Values from experiment

## Co (listed as unpaired spins per atom)
Measured results
saturation moment per atom: 1.7 μB

## Ga0.937Mn0.063N (film, spontaneous moment, printed per Mn, 2 K)
Measured results
saturation moment per atom: 0.0756 μB

## Tm3Fe5O12 (Ia-3d, garnet, saturation moment at 0 K, 0 K)
Measured results
saturation moment per atom: 0.06 μB

## EuO (approximate, close to this value)
Measured results
saturation moment per atom: 3.5 μB